## GaAs (at 300 GHz, partly sample-dependent)
Experimental results
static permittivity: 12.9